composition, source, thermal conductivity [W/(m K)]
Pt (800 K), experimental, 76
"TaSi2 (ceramic, 1033 K)", experimental, 31
"C (monolayer, graphene, exfoliated, supported on SiO2, approximate value, in the basal plane)", experimental, 600
"Al72.9Pd22.9Mn4.2 (Ψ, 298 K)", experimental, 5
"Si (polycrystal, polysilicon doped at 1e20 atoms/cm3)", experimental, 18
"Hf (P63/mmc, α, hcp, 323 K)", experimental, 22
"AlN (ceramic, 97.9% dense, no additives, sintered 5 GPa 1400 C 50 min)", experimental, 68
Cu0.53Ni0.47 (273 to 373 K), experimental, 22
"Zn (solid at the melting point, 693 K)", experimental, 90
"Ge (n-type doped, substrate measured beneath Ge:Mn film, 260 K)", experimental, 81
"Ni (99.95% Ni + Co, electrolytic and carbonyl)", experimental, 92
"Si0.7Ge0.3 (film, heavily doped polycrystalline film, 2-4e20 cm-3)", experimental, 4.8
"MoS2 (film, 4 layers, exfoliated, in the basal plane, 300 K)", experimental, 60
"Pt (recommended values, high purity, RRR about 1000, 300 K)", experimental, 72
CsI (CsCl type), experimental, 1.1
"BeO (ceramic, density 2.8 g/cm3, approximate, 373 K)", experimental, 210
"Al2O3 (amorphous, film, approximate, 10-100 nm sputtered film, through-thickness, 298 K)", experimental, 1
"Ti (commercial purity, 293 K)", experimental, 16
SrF2, experimental, 8
"Al2O3 (ceramic, 99.9% pure, fine-grained, 470 K)", experimental, 25
"CaO (ceramic, 1273 K)", experimental, 8
"Zr0.5Hf0.5Ni0.8Pd0.2Sn0.99Sb0.01 (half-Heusler, 298 K)", experimental, 4.5
"Cr23C6 (zero porosity, 293 K)", experimental, 18
K (194 K), experimental, 112
"Ti (P63/mmc, polycrystal, alpha (hcp), commercial purity, 293 K)", experimental, 17
"Al2O3 (ceramic, sintered alumina, density 3.93 g/cm3)", experimental, 26
FeSb2 (20 K), experimental, 500
Pt, experimental, 73
SiC, experimental, 420
Bi (196 K), experimental, 11
"MgF2 (along c, 300 K)", experimental, 21
"HoPdSb (F-43m, half-Heusler, 298 K)", experimental, 5.5